Reported measurements

Researchers measured BaIrO3 (5H, weak ferromagnet) and found that its magnetic order is ferromagnetic.